Experimental results

GaAs (approximate, low coverage, for Cs) | lab-measured | heat of adsorption 60 kcal/mol
Fe ((110) face, M-H bond energy, relative to free H atoms, derived from H2 desorption energy, for H) | lab-measured | heat of adsorption 65 kcal/mol
W (Im-3m, (110) face, bcc, for CO) | lab-measured | heat of adsorption 27 kcal/mol
Cr (film, approximate value, for O2) | lab-measured | heat of adsorption 170 kcal/mol